- Zr (atomization enthalpy of standard state, 298 K): cohesive energy (measured) 609 kJ/mol
- Li (heat of atomization at 25 C, 298 K): cohesive energy (measured) 161 kJ/mol
- As (enthalpy of atomisation): cohesive energy (measured) 302 kJ/mol
- NaCl (enthalpy of atomization at 25 C, 298 K): cohesive energy (measured) 640 kJ/mol
- Be (atomisation enthalpy): cohesive energy (measured) 325 kJ/mol
- Ag (enthalpy of atomisation, 298 K): cohesive energy (measured) 286 kJ/mol
- Ne (Fm-3m, fcc, extrapolated to 0 K and zero pressure): cohesive energy (measured) 1.9 kJ/mol
- Rb (enthalpy of atomization at 298 K, 298 K): cohesive energy (measured) 86 kJ/mol
- Pr (sublimation enthalpy at 25 C, 298 K): cohesive energy (measured) 373 kJ/mol
- Er (enthalpy of atomization at 298 K, 298 K): cohesive energy (measured) 317 kJ/mol
- Mg (enthalpy of sublimation): cohesive energy (measured) 150 kJ/mol
- Gd (standard enthalpy of atomisation): cohesive energy (measured) 398 kJ/mol
- K (sublimation enthalpy): cohesive energy (measured) 89 kJ/mol
- Al (enthalpy of atomisation at 298 K, not 0 K, 298 K): cohesive energy (measured) 331 kJ/mol
- Pt (enthalpy of formation of the gas, 298 K): cohesive energy (measured) 565 kJ/mol
- Co (enthalpy of atomisation at 298.15 K, 298 K): cohesive energy (measured) 423 kJ/mol
- Ag (heat of sublimation at 25 C, 298 K): cohesive energy (measured) 284 kJ/mol
- Sm (enthalpy of atomization at room temperature, 298 K): cohesive energy (measured) 207 kJ/mol
- Ce (enthalpy of atomization): cohesive energy (measured) 419 kJ/mol
- GaP: cohesive energy (measured) 711 kJ/mol
- Pr (enthalpy of sublimation at 298 K, 298 K): cohesive energy (measured) 357 kJ/mol
- Rb (sublimation enthalpy at 298 K, 298 K): cohesive energy (measured) 82 kJ/mol
- Pb (enthalpy of atomisation at 298 K, 298 K): cohesive energy (measured) 197 kJ/mol
- Sc (atomisation enthalpy at 298 K from standard-state element, 298 K): cohesive energy (measured) 378 kJ/mol